Task: give the experimental result for CuIn0.7Ga0.3Se2 (film, 2.4e+19 carriers per cm³, p-type, flash evaporated on GaAs (111)).
Answer: hole mobility 170 cm²/(V s)